| formula | refractive index, measured |
|---|---|
| Cu (at 10000 nm) | 11 |
| NaF (extrapolated to infinite wavelength) | 1.3 |
| FeTa2O6 (at 589 nm, tantalite, natural mineral, least principal value) | 2.3 |
| Mg7(SiO4)2(OH)6 (P63, at 589 nm, phase A, greatest principal value) | 1.6 |